Laboratory data

Experiments find that PrSn3 has a Néel temperature of 8.6 K.
Experiment gives Fe3(PO4)2(H2O)8 (vivianite) a Néel temperature of 8.84 K.
Experiment gives USb a Néel temperature of 246 K.
Experiments find that V2O3 (coincides with metal-insulator transition) has a Néel temperature of 150 K.
Experiment gives UNiGa (P-62m, ZrNiAl type) a Néel temperature of 38.8 K.
Experiments find that LiCr0.5Fe0.5O2 (approximate) has a Néel temperature of 55 K.
Experiment gives RbNiBr3 (upper of two transitions) a Néel temperature of 23.5 K.
Experiment gives SmBi (Fm-3m, NaCl type) a Néel temperature of 8.6 K.
Experiments find that BiFeO3 (rhombohedrally distorted perovskite) has a Néel temperature of 640 K.
Experiments find that DySb (Fm-3m, NaCl type, first-order transition) has a Néel temperature of 9.5 K.
Experiments find that YMn6Ge6 has a Néel temperature of 473 K.
Experiment gives CeInAg2 (Fm-3m, L21 type (Heusler)) a Néel temperature of 2.7 K.
Experiment gives FeO (Fm-3m, NaCl type, exactly stoichiometric FeO not known) a Néel temperature of 198 K.
Experiment gives Er2Ni21.8B6.3 (Fm-3m) a Néel temperature of 0.61 K.
Experiments find that La0.9Gd0.1TiO3 (Pnma) has a Néel temperature of 124 K.
Experiments find that GdBa2Cu3O7 (Gd sublattice ordering; oxygen content 7-δ with δ unspecified; same for superconducting and nonsuperconducting samples) has a Néel temperature of 2.2 K.
Experiment gives GdIH0.92 (approximate) a Néel temperature of 50 K.
Experiment gives La1.4Sr1.6Mn2O7 (n=2 Ruddlesden-Popper, approximate; onset of interplane antiferromagnetic coupling between ferromagnetic MnO2 bilayers) a Néel temperature of 60 K.
Experiment gives Zn0.2Ni0.8Cr2O4 (from susceptibility maximum) a Néel temperature of 30 K.
Experiments find that TmAu2 (I4/mmm, MoSi2 type) has a Néel temperature of 3.2 K.
Experiments find that GdBa2Cu3O7 (oxygen content 7-δ, δ not stated; Gd moments order along c) has a Néel temperature of 2.2 K.
Experiments find that UO2 (Fm-3m, fluorite) has a Néel temperature of 30.2 K.
Experiments find that Er (upper transition, ferromagnetic at lower temperature) has a Néel temperature of 84 K.
Experiment gives GdPb3 (Pm-3m, AuCu3 type) a Néel temperature of 17 K.